Researchers measured CdGeAs2 (I-42d, chalcopyrite, 300 K) and found that its electron mass is 0.035 m_e.
When HgSe (F-43m, zinc blende) is measured, the electron mass is 0.03 m_e.